The band gap is 1.4 eV for Rh2O3 (I) and 0 eV for Rh3La7.